Laboratory data

Measurements on I2O5 (I1-O5, bridging, for I-O) yield a bond length of 1.92 Å.

By experiment, one obtains for Li2O (Fm-3m, antifluorite, for Li-O) a bond length of 2.004 Å.

By experiment, one obtains for K2NaMnF6 (equatorial, for Mn-F) a bond length of 1.86 Å.

By experiment, one obtains for Ca3Al2Si3O12 (Ia-3d, garnet (grossular), mean over coordination polyhedron, for Si-O) a bond length of 1.647 Å.

By experiment, one obtains for Cs2BaFe(CN)6(H2O)2 (P21/c, for Ba-O) a bond length of 2.93 Å.

Measurements on CuSbS2 (wolfsbergite, for Sb-S) yield a bond length of 2.44 Å.

Measurements on YbB6 (Pm-3m, CaB6 type, for Yb-B) yield a bond length of 3.04 Å.

By experiment, one obtains for TiO2 (Pbca, brookite, shortest of six unequal bonds, for Ti-O) a bond length of 1.865 Å.

Measurements on CsBr (body-centered (CsCl type), for Cs-Br) yield a bond length of 3.72 Å.

By experiment, one obtains for TbOBr (to four Br in same layer, for Tb-Br) a bond length of 3.21 Å.

Measurements on Th7S12 (P63/m, Th7S12 type, shortest, partially occupied Th site, for Th-S) yield a bond length of 2.82 Å.

Measurements on TbNiC2 (for C-Tb) yield a bond length of 2.653 Å.

Measurements on Mn3GaC (polycrystal, cubic antiperovskite, antiferromagnetic state, for Mn-Ga, 80 K) yield a bond length of 2.748 Å.

By experiment, one obtains for DyFeO3 (Pnma, powder, orthorhombic perovskite, Pbnm setting, shortest Fe-O, to O(1), for Fe-O) a bond length of 2 Å.

By experiment, one obtains for Ti4O7 (average over Ti(4)O6 octahedron, for Ti-O, 298 K) a bond length of 2.018 Å.

Measurements on AgO (P21/c, monoclinic, collinear Ag(I)-O bonds, for Ag-O) yield a bond length of 2.18 Å.

By experiment, one obtains for RbI (for Rb-I) a bond length of 3.655 Å.

Measurements on MoS2 (R3m, α-MoS2 type (rhombohedral, C27), for Mo-S) yield a bond length of 2.414 Å.

Measurements on NdGaO3 (Pnma, GdFeO3-type perovskite, mean over the BO6 octahedron, for Ga-O) yield a bond length of 1.981 Å.

Measurements on Al8FeMg3Si6 (hP18, for Si-Si) yield a bond length of 2.87 Å.

Measurements on Mn3SnC (cubic, longer bonds, 0.33 of distribution, for Mn-Mn, 298 K) yield a bond length of 2.874 Å.

By experiment, one obtains for GaAs (four-coordinate structure, for Ga-As) a bond length of 2.45 Å.

Measurements on LiBO2 (mean over LiO4 tetrahedron, for Li-O) yield a bond length of 1.967 Å.

Measurements on Er10(C2)2I18 (P21/c, within C2 unit, for C-C, 293 K) yield a bond length of 1.48 Å.